Experimental results

MgCe (Pm-3m, CsCl type, 298 K) was studied experimentally, and its unit cell equals a = 3.91 Å.
Ta2N (L'3) was studied experimentally, and its unit cell equals a = 3.07 Å, c = 4.97 Å.
As measured, NaAlSi2O6(H2O) (Ia-3d, analcite, 298 K) is found to have a unit cell of a = 13.73 Å.
CuAl2O4 (Fd-3m, spinel, synthetic) was studied experimentally, and its unit cell equals a = 8.08 Å.
UPt3 (P63/mmc, MgCd3 type) was studied experimentally, and its unit cell equals a = 5.76 Å, c = 4.9 Å.
As measured, K4SiO4 (Cs4SnO4 type) is found to have a unit cell of a = 10.37 Å, b = 6.39 Å, c = 10.37 Å.
As measured, RuP (MnP type) is found to have a unit cell of a = 6.13 Å, b = 5.53 Å, c = 3.17 Å.
As measured, Mg6Al2(CO3)(OH)16(H2O)4 (hydrotalcite) is found to have a unit cell of a = 3.07 Å, c = 23.12 Å.
Al13Fe4 (monoclinic Al13Fe4 type) was studied experimentally, and its unit cell equals a = 15.49 Å, b = 8.08 Å, c = 12.48 Å.
As measured, Ga5Pd13 (orthorhombic) is found to have a unit cell of a = 23.59 Å, b = 5.34 Å, c = 4.06 Å.
(PbS)1.18TiS2 (orthorhombic misfit layer, PbS sublattice) was studied experimentally, and its unit cell equals a = 5.8 Å, b = 5.88 Å, c = 23.41 Å.
Se (β, monoclinic, 298 K) was studied experimentally, and its unit cell equals a = 12.85 Å, b = 8.07 Å, c = 9.31 Å.